Laboratory data

| formula | exciton binding energy [meV], measured |
|---|---|
| CdS (P63mc, wurtzite, 4 K) | 30.5 |
| ZnO (P63mc, zincite, B valence band, 4.2 K) | 66.8 |
| GaN (A exciton, approximate) | 30 |
| BN (hexagonal) | 740 |
| C (Fd-3m, diamond, indirect exciton) | 80 |
| KBr (Frenkel exciton) | 700 |
| GaAs (1S ground state) | 4.4 |
| GaN (P63mc, wurtzite) | 24 |